Laboratory data

In the laboratory, Al2O3 (ceramic, corundum) shows a density of 3.94 g/cm³.
According to lab measurements, AlPO4(H2O)2 (P21/c, metavariscite) has a density of 2.54 g/cm³.
According to lab measurements, NaAl3(PO4)2(OH)4 (brazilianite) has a density of 2.97 g/cm³.
In the laboratory, Po (β) shows a density of 9.5 g/cm³.